[experimental] NaNO3: formation enthalpy = -465 kJ/mol
[experimental] NaNO2 (298 K): formation enthalpy = -359.4 kJ/mol